Reported measurements

Task: give the experimental result for CsLaGeS4 (orthorhombic).
Answer: unit cell a = 6.609 Å, b = 6.797 Å, c = 17.744 Å

Q: What unit cell has been measured for ZrZn2 (cubic)?
A: a = 7.41 Å.

Q: What unit cell has been measured for Al6Si2O13 (mullite)?
A: a = 7.546 Å, b = 7.692 Å, c = 2.883 Å.

Task: give the experimental result for Zn2Mn(SiO4)(OH)2 (hodgkinsonite).
Answer: unit cell a = 8.17 Å, b = 5.316 Å, c = 11.761 Å

Task: give the experimental result for HgS (β-HgS).
Answer: unit cell a = 5.852 Å

Task: give the experimental result for Ni(ClO4)2 (R-3m, CdCl2 type).
Answer: unit cell a = 4.76 Å, c = 21.9 Å

Task: give the experimental result for Pd6.2SnTe2 (tetragonal).
Answer: unit cell a = 4.001 Å, c = 20.929 Å

Q: What unit cell has been measured for Cu2Pb2Si5O14(H2O)14 (powder, luddenite)?
A: a = 7.85 Å, b = 20.06 Å, c = 14.72 Å.

Task: give the experimental result for Pb2MgTeO6 (cubic).
Answer: unit cell a = 7.984 Å

Q: What unit cell has been measured for Si3N4 (β)?
A: a = 7.608 Å, c = 2.911 Å.

Q: What unit cell has been measured for K0.5Ce0.5WO4 (I41/a, scheelite)?
A: a = 5.386 Å, c = 11.941 Å.

Q: What unit cell has been measured for Mg2P2O7 (monoclinic)?
A: a = 8.912 Å, b = 8.29 Å, c = 6.949 Å.

Task: give the experimental result for NdTe3 (NdTe3 type).
Answer: unit cell c = 4.35 Å

Task: give the experimental result for Ba3Zn0.5Co0.5NbTaO9 (ceramic, perovskite).
Answer: unit cell a = 5.78 Å, c = 7.087 Å

Task: give the experimental result for SnSO4.
Answer: unit cell a = 8.799 Å, b = 5.319 Å, c = 7.115 Å

Task: give the experimental result for Pu2Se3 (I-43d, γ, cubic, Th3P4 type).
Answer: unit cell a = 8.8 Å

Q: What unit cell has been measured for MgSO4(H2O)7 (epsomite)?
A: a = 11.86 Å, b = 11.99 Å, c = 6.858 Å.

Q: What unit cell has been measured for ((NH4)0.686K0.314)2SO4 (293 K)?
A: a = 7.738 Å, b = 10.373 Å, c = 5.905 Å.

Q: What unit cell has been measured for CaCO3 (aragonite, Pnam setting)?
A: a = 5.73 Å, b = 7.96 Å, c = 4.95 Å.

Q: What unit cell has been measured for SiO2 (silicalite (monoclinic), a-unique setting, alpha 90.67 deg)?
A: a = 20.107 Å, b = 19.879 Å, c = 13.369 Å.

Q: What unit cell has been measured for HoMnO3 (P63cm, hexagonal, LuMnO3 type, cooled from 1100 °C, 298 K)?
A: a = 6.136 Å, c = 11.42 Å.

Task: give the experimental result for Pb4As2S6ICl (mutnovskite, orthorhombic).
Answer: unit cell c = 9.345 Å

Q: What unit cell has been measured for Na3TlO2?
A: a = 11.456 Å, b = 6.707 Å, c = 5.368 Å.

Task: give the experimental result for FeCl2 (R-3m, CdCl2 type).
Answer: unit cell a = 3.579 Å